Values from experiment

- PdO (298 K): standard entropy (lab-measured) 36 J/(mol K)
- CaSiO3 (pseudowollastonite, 298 K): standard entropy (lab-measured) 85.3 J/(mol K)
- B2O3 (hexagonal, 298 K): standard entropy (lab-measured) 54 J/(mol K)
- Fe2O3 (298 K): standard entropy (lab-measured) 87.4 J/(mol K)
- UO3 (α, 298 K): standard entropy (lab-measured) 99.48 J/(mol K)
- TiCl2 (298 K): standard entropy (lab-measured) 87.4 J/(mol K)
- (Co(NH3)5NO2)(NO3)2 (298 K): standard entropy (lab-measured) 331 J/(mol K)
- Zr (298 K): standard entropy (lab-measured) 38.9 J/(mol K)
- Ca2SiO4 (β (larnite), 298 K): standard entropy (lab-measured) 127.7 J/(mol K)
- AuSb2 (298 K): standard entropy (lab-measured) 119.2 J/(mol K)
- NaNO2 (298 K): standard entropy (lab-measured) 105.9 J/(mol K)
- Ni3Ti (298 K): standard entropy (lab-measured) 104.6 J/(mol K)
- HgO (montroydite, red, 298 K): standard entropy (lab-measured) 70.18 J/(mol K)
- CdSe (hexagonal, 298 K): standard entropy (lab-measured) 83.3 J/(mol K)
- HgSO4 (298 K): standard entropy (lab-measured) 145 J/(mol K)
- Sc (P63/mmc, Mg type, 298 K): standard entropy (lab-measured) 34 J/(mol K)
- BaSi2O5 (298 K): standard entropy (lab-measured) 154 J/(mol K)
- NaNO3 (trigonal, 298 K): standard entropy (lab-measured) 117 J/(mol K)
- SrSO4 (298 K): standard entropy (lab-measured) 121.8 J/(mol K)
- AlOOH (diaspore, 298.15 K): standard entropy (lab-measured) 35.308 J/(mol K)
- FeWO4 (monoclinic, 298 K): standard entropy (lab-measured) 131.6 J/(mol K)
- Os (P63/mmc, hcp, 298 K): standard entropy (lab-measured) 32.6 J/(mol K)
- Na2Ti3O7 (P21/m, monoclinic, 298.15 K): standard entropy (lab-measured) 233.9 J/(mol K)
- Fe0.95O (298 K): standard entropy (lab-measured) 59.4 J/(mol K)